{"formula": "CuMg2 (290 to 373 K)", "source": "measured", "heat capacity [J/(mol K)]": 73.86}
{"formula": "Be (polycrystal, grade O-30, 298 K)", "source": "measured", "heat capacity [J/(mol K)]": 17.35}
{"formula": "Ir (300 K)", "source": "measured", "heat capacity [J/(mol K)]": 24.9}
{"formula": "PbTe (cubic, 298 K)", "source": "measured", "heat capacity [J/(mol K)]": 50.6}